Experimental results

By experiment, one obtains for Tm (in the basal plane, 1050 K) a linear thermal expansion coefficient of 14 10⁻⁶/K.
By experiment, one obtains for Lu (along a, 298 K) a linear thermal expansion coefficient of 4.8 10⁻⁶/K.
By experiment, one obtains for Al2SiO4F2 (topaz, along b, 273 K) a linear thermal expansion coefficient of 3.47 10⁻⁶/K.
By experiment, one obtains for Al2O3 a linear thermal expansion coefficient of 4.5 10⁻⁶/K.
By experiment, one obtains for KNaCaTh(Si8O20) (tetragonal, along a, 873 K) a linear thermal expansion coefficient of 4.4 10⁻⁶/K.
By experiment, one obtains for Ni (289 to 523 K) a linear thermal expansion coefficient of 13.97 10⁻⁶/K.
Measurements on SiC (ceramic, pressureless sintered) yield a linear thermal expansion coefficient of 4 10⁻⁶/K.
By experiment, one obtains for Al2O3 (R-3c, corundum, mean coefficient) a linear thermal expansion coefficient of 8.8 10⁻⁶/K.
Measurements on MgO yield a linear thermal expansion coefficient of 10.98 10⁻⁶/K.
By experiment, one obtains for Ti (100 K) a linear thermal expansion coefficient of 4.48 10⁻⁶/K.
Measurements on AlNi3 (600 K) yield a linear thermal expansion coefficient of 13.9 10⁻⁶/K.
By experiment, one obtains for Gd3Ga5O12 (Nd-doped) a linear thermal expansion coefficient of 9.5 10⁻⁶/K.
By experiment, one obtains for Fe (273 to 773 K) a linear thermal expansion coefficient of 14 10⁻⁶/K.
By experiment, one obtains for Cu (commercial oxygen-free copper, 423 K) a linear thermal expansion coefficient of 16 10⁻⁶/K.
By experiment, one obtains for Cu2GeS3 (H.T., 300 K) a linear thermal expansion coefficient of 7.2 10⁻⁶/K.
By experiment, one obtains for Mn3Ag0.8Ni0.2N (antiperovskite, negative expansion at magnetic transition, 260 to 320 K) a linear thermal expansion coefficient of -14 10⁻⁶/K.
By experiment, one obtains for Ni0.51Ti0.49 (polycrystal, austenite) a linear thermal expansion coefficient of 11 10⁻⁶/K.
By experiment, one obtains for YCa4O(BO3)3 (Cm, along principal dielectric axis x, along x) a linear thermal expansion coefficient of 9.18 10⁻⁶/K.
Measurements on Cr7C3 (film, 298 K) yield a linear thermal expansion coefficient of 10 10⁻⁶/K.
By experiment, one obtains for MgF2 (in the basal plane, 400 K) a linear thermal expansion coefficient of 10.17 10⁻⁶/K.
By experiment, one obtains for SiC (whisker) a linear thermal expansion coefficient of 4 10⁻⁶/K.
By experiment, one obtains for ThSiO4 (α, tetragonal, along a, 298 K) a linear thermal expansion coefficient of 2.2 10⁻⁶/K.
By experiment, one obtains for Pu (α, simple monoclinic (mP16)) a linear thermal expansion coefficient of 54 10⁻⁶/K.
Measurements on Al6Si2O13 (mullite) yield a linear thermal expansion coefficient of 4.7 10⁻⁶/K.